composition	refractive index (experimental)
K1.65(NH4)0.35SO4 (at 589 nm, taylorite (NH4-arcanite), approximate composition, greatest principal value)	1.5062